Values from experiment

composition	electron–phonon coupling constant (experimental)
In0.73Tl0.27 (tunnelling)	0.93
Mg	0.35